For yttrium phosphide, the energy gap is 1.0 eV.

Trimagnesium diphosphide is a semiconductor with an energy gap of 1.6 eV.

GaAs0.6P0.4 is a semiconductor with an energy gap of 1.91 eV.

Take the energy gap of zinc germanium phosphide to be about 2.2 eV.